Experiment gives Sr (sublimation energy) a cohesive energy of 1.7 eV per atom.

Experiment gives Al (sublimation energy) a cohesive energy of 3.36 eV per atom.

Experiment gives PtBr3 a cohesive energy of 2.67 eV per atom.

Experiments find that Mn (standard sublimation enthalpy) has a cohesive energy of 2.94 eV per atom.

Experiment gives Li2O a cohesive energy of 4.16 eV per atom.

Experiment gives Ge (Fd-3m, diamond, sublimation energy at 0 K) a cohesive energy of 3.83 eV per atom.

Experiments find that TiO2 (P42/mnm, rutile) has a cohesive energy of 6.6 eV per atom.

Experiment gives Ge (bulk 3D crystal) a cohesive energy of 3.87 eV per atom.

Experiments find that GaAs (F-43m, zincblende) has a cohesive energy of 3.3 eV per atom.

Experiments find that Cu (sublimation energy) has a cohesive energy of 3.49 eV per atom.

Experiments find that RbH has a cohesive energy of 1.82 eV per atom.

Experiments find that La (heat of sublimation to atoms) has a cohesive energy of 4.5 eV per atom.

Experiments find that Ag (heat of sublimation at 298 K, 298 K) has a cohesive energy of 3 eV per atom.

Experiment gives Ga (sublimation enthalpy at 298 K, 298 K) a cohesive energy of 2.8075 eV per atom.

Experiment gives Zr a cohesive energy of 6.316 eV per atom.

Experiment gives Be (0 K) a cohesive energy of 3.33 eV per atom.

Experiment gives Au (sublimation energy) a cohesive energy of 3.9 eV per atom.

Experiments find that BP has a cohesive energy of 5.04 eV per atom.

Experiment gives N (solid, at 298.15 K or the melting point, not 0 K) a cohesive energy of 4.94 eV per atom.

Experiments find that Ag (fcc, sublimation energy, Einstein model analysis) has a cohesive energy of 2.95 eV per atom.

Experiment gives VO2 a cohesive energy of 5.96 eV per atom.

Experiment gives Au (standard sublimation enthalpy) a cohesive energy of 3.93 eV per atom.

Experiment gives ZrN (Fm-3m, NaCl type) a cohesive energy of 7.48 eV per atom.

Experiments find that YC2 (tetragonal, atomization energy from thermochemical data at 298 K, 298 K) has a cohesive energy of 6.81 eV per atom.